{"formula": "CaSi", "source": "experimental", "unit cell": "a = 3.92 Å, b = 4.55 Å"}
{"formula": "BaUS3 (powder, GdFeO3 type)", "source": "experimental", "unit cell": "a = 7.44 Å, b = 10.38 Å, c = 7.24 Å"}
{"formula": "HfW2O8 (cubic, 396 K)", "source": "experimental", "unit cell": "a = 9.122 Å"}
{"formula": "CuLa3GeSe7 (hexagonal)", "source": "experimental", "unit cell": "a = 10.62 Å"}
{"formula": "Ni2P (C22)", "source": "experimental", "unit cell": "a = 5.88 Å, c = 3.36 Å"}
{"formula": "AcOCl (P4/nmm, PbFCl type)", "source": "experimental", "unit cell": "a = 4.25 Å, c = 7.08 Å"}
{"formula": "Bi2S3 (bismuthinite)", "source": "experimental", "unit cell": "a = 3.985 Å, b = 11.163 Å, c = 11.314 Å"}
{"formula": "MgSO4(H2O)6 (hexahydrite, monoclinic)", "source": "experimental", "unit cell": "a = 10.11 Å, b = 7.212 Å, c = 24.41 Å"}